UNi2Si2 is a metallic conductor, and has no band gap. Mg2Si is known to have a band gap of about 0.78 eV. Ir3Si5Y2 has a band gap of 0 eV. It is a metal. Another example is BaGa2SiS6, with a band gap of 3.75 eV. What is the band gap of Rh3Si5Y2? It has none, as it is a metal. For PdSi, the band gap is zero.